Reported measurements

| compound | shear modulus [GPa], experimental |
|---|---|
| SiO2 (amorphous) | 31 |
| Ni (Fm-3m, polycrystal, fcc) | 85.8 |